Values from experiment

Q: What saturation moment per atom has been measured for Co (film, bcc, 150 Å film on GaAs(001), average including reduced-moment interface; bcc in early growth stages, 300 K)?
A: 1.6 μB.